{"formula": "TiC0.939 (Hall, 298 K)", "source": "experimental", "electron mobility [cm²/(V s)]": 9.2}
{"formula": "Sn (α, 298 K)", "source": "experimental", "electron mobility [cm²/(V s)]": 2500}
{"formula": "Si (Fd-3m, diamond, undoped, low field, 298 K)", "source": "experimental", "electron mobility [cm²/(V s)]": 1450}
{"formula": "Si (film, 1e+16 carriers per cm³, n-type, 0.5 um (100) film on (1-102) sapphire, Hall)", "source": "experimental", "electron mobility [cm²/(V s)]": 430}
{"formula": "GdB6 (ceramic, hot-pressed, zero porosity, single-band model, Hall, 298 K)", "source": "experimental", "electron mobility [cm²/(V s)]": 9.8}
{"formula": "GaAs (donor density up to about 1e15 cm-3, 300 K)", "source": "experimental", "electron mobility [cm²/(V s)]": 8500}
{"formula": "ZnSb (298 K)", "source": "experimental", "electron mobility [cm²/(V s)]": 10}
{"formula": "GaAs (6e+17 carriers per cm³, epitaxial, n-type, Se, Te or Sn doped, 300 K)", "source": "experimental", "electron mobility [cm²/(V s)]": 4000}